Reported measurements

| compound | reflectance [%], experimental |
|---|---|
| Ge (at 10600 nm, mainly polished surfaces, 298 K) | 36 |
| Co0.54Al0.46 (Pm-3m, at 650 nm, CsCl structure, polished and annealed, hemispherical collection, 298 K) | 53.1 |
| CuGaS2 (I-42d, at 580 nm, gallite, natural mineral) | 18.6 |
| Ni (at 600 nm, polished mirror) | 64.9 |
| PbBi2S4 (Pnma, at 700 nm, galenobismutite, R1, polished section) | 44.7 |
| MnFe2O4 (jacobsite, white light, natural mineral, mean value) | 18.5 |
| Pt (at 488 nm) | 61 |
| Pb9Sb8S21 (C2/c, at 640 nm, R2 polarisation) | 39.8 |
| Sb (R-3m, visible light) | 75 |
| Ag (film, at 650 nm) | 98.5 |
| Ir (at 500 nm) | 66 |
| MgAl2O4 (Fd-3m, at 546 nm, spinel) | 6.8 |